composition, source, refractive index
"SiO2 (amorphous, at 589.26 nm, vitreous silica, 298 K)", lab-measured, 1.4584
"BaSO4 (at 589 nm, barite, single value)", lab-measured, 1.636
"Ag (film, at 1000 nm, 298 K)", lab-measured, 0.129
"Al2O3 (at 700 nm, α, ruby, 0.05% Cr-doped, in the basal plane, 298 K)", lab-measured, 1.763
"Pb2CO3Cl2 (at 589 nm, along c)", lab-measured, 2.145
"Al12(VO)2V6O35(H2O)30 (at 589 nm, satpaevite, greatest principal value)", lab-measured, 1.69
"ZnSO4 (at 589 nm, zinkosite)", lab-measured, 1.7
"ZnSe (polycrystal, at 4000 nm)", lab-measured, 2.434